By experiment, one obtains for Pt0.977Fe0.023 a Curie temperature of 21.5 K.

Measurements on Y2CaFe4V0.5In0.5O12 yield a Curie temperature of 415 K.

By experiment, one obtains for Gd (bulk) a Curie temperature of 292 K.

Measurements on Dy (helimagnetic to ferromagnetic transition) yield a Curie temperature of 85 K.

By experiment, one obtains for Mn1.5V1.5O4 (Fd-3m, spinel) a Curie temperature of 56 K.

Measurements on Pd0.998Co0.002 yield a Curie temperature of 2.95 K.

Measurements on La0.667Sr0.333CoO3 (perovskite) yield a Curie temperature of 227 K.

Measurements on Pr2Co12Si2B yield a Curie temperature of 470 K.

By experiment, one obtains for Gd2Co7B3 (P6/mmm) a Curie temperature of 357 K.

By experiment, one obtains for Dy (bulk, transition from antiferromagnetic spiral to ferromagnetic) a Curie temperature of 90 K.

Measurements on ZrZn2 yield a Curie temperature of 25 K.

By experiment, one obtains for Ba6.6Eu1.4Cu16P30 (Pbcn, orthorhombic superstructure of type-I clathrate, ordering presumed ferromagnetic) a Curie temperature of 3.1 K.

By experiment, one obtains for MnFe0.95P0.67Si0.33 (thermal hysteresis 76 K) a Curie temperature of 215 K.

By experiment, one obtains for Dy3Co11B4 (P6/mmm) a Curie temperature of 375 K.

Measurements on DyTiO3 (Pnma) yield a Curie temperature of 64 K.

Measurements on GdIr2 (Fd-3m, cubic Laves) yield a Curie temperature of 90 K.

Measurements on Co2VSn (Fm-3m, L2_1) yield a Curie temperature of 105 K.

By experiment, one obtains for MnSb a Curie temperature of 587.15 K.

By experiment, one obtains for SmCo4B (P6/mmm, CeCo4B type) a Curie temperature of 510 K.

By experiment, one obtains for Fe2B a Curie temperature of 1013 K.

Measurements on Eu0.50Gd0.50Se (4e+21 carriers per cm³) yield a Curie temperature of 24 K.

Measurements on (Cr0.95Mn0.05)2GeC (polycrystal, MAX phase, higher of two transitions, from Mn-rich regions; annealed at 1200 C, furnace cooled) yield a Curie temperature of 286 K.

Measurements on Gd3Mn2GaGe2O12 (Ia-3d, ceramic, garnet, approximate, ferrimagnetic ordering temperature) yield a Curie temperature of 8 K.

By experiment, one obtains for Fe2TiO4 (ulvöspinel) a Curie temperature of 142 K.

By experiment, one obtains for Cr5S6 (approximate; collinear ferrimagnet, canted helimagnetic below about 160 K) a Curie temperature of 300 K.

Measurements on GdAl2 yield a Curie temperature of 175 K.

Measurements on Nd0.7Sr0.3MnO3 (film, oxygen-16 sample) yield a Curie temperature of 204 K.

By experiment, one obtains for Pd0.9949Co0.0051 a Curie temperature of 16.2 K.

Measurements on La0.75Ba0.1K0.15MnO3 yield a Curie temperature of 288 K.

By experiment, one obtains for Yb2Fe14B a Curie temperature of 527 K.

Measurements on NdFe8.57Co1.43SiC0.5 (I41/amd, polycrystal, BaCd11 type) yield a Curie temperature of 468 K.

By experiment, one obtains for Cu(NH4)2Br4(H2O)2 (not deuterated) a Curie temperature of 1.789 K.